Laboratory data

| formula | formation enthalpy [kJ/mol], experimental |
|---|---|
| OsO4 | -394 |
| Cu2O (cuprite, 298 K) | -169 |
| B2O3 (298.15 K) | -1270 |
| UN | -290 |